Measured properties

## C (Fd-3m, powder, diamond, heavily boron-doped, lower-boron phase, with vacancies, 293 K)
Lab-measured results
unit cell: a = 3.57 Å

## In (I4/mmm, A6, body-centred tetragonal cell)
Lab-measured results
unit cell: a = 3.252 Å, c = 4.951 Å

## Co2SiO4 (β, wadsleyite type)
Lab-measured results
unit cell: a = 5.753 Å, b = 11.524 Å, c = 8.34 Å

## SiO2 (β-tridymite, hexagonal)
Lab-measured results
unit cell: a = 5.06 Å, c = 8.25 Å